Experimental results

formula & method & monoclinic angle β [°] \\
\hline
AgVO3 (α) & experiment & 99.69 \\